{"formula": "Ge (p-type, about 1e14 cm-3 acceptors, 30 K)", "source": "lab-measured", "thermal conductivity [W/(cm K)]": 10.5}
{"formula": "Al (99.996% pure, 273 K)", "source": "lab-measured", "thermal conductivity [W/(cm K)]": 2.4}
{"formula": "PbTe (lattice part, doped, 300 K)", "source": "lab-measured", "thermal conductivity [W/(cm K)]": 0.02}
{"formula": "Zn (in the basal plane, 293 K)", "source": "lab-measured", "thermal conductivity [W/(cm K)]": 1.24}
{"formula": "Si (doped, conductivity 500 S/cm, 298 K)", "source": "lab-measured", "thermal conductivity [W/(cm K)]": 1.133}
{"formula": "GaSb (300 K)", "source": "lab-measured", "thermal conductivity [W/(cm K)]": 0.35}
{"formula": "Cr (at least 99.9% pure, 1400 K)", "source": "lab-measured", "thermal conductivity [W/(cm K)]": 0.611}
{"formula": "W (Im-3m, bcc, 2000 K)", "source": "lab-measured", "thermal conductivity [W/(cm K)]": 1}
{"formula": "Al2O3 (973 K)", "source": "lab-measured", "thermal conductivity [W/(cm K)]": 0.08}
{"formula": "Ag (highly purified specimen, 100 K)", "source": "lab-measured", "thermal conductivity [W/(cm K)]": 4.5}
{"formula": "CrSi (polycrystal, 353 K)", "source": "lab-measured", "thermal conductivity [W/(cm K)]": 0.152}
{"formula": "CdS (lattice part, along c, 300 K)", "source": "lab-measured", "thermal conductivity [W/(cm K)]": 0.2}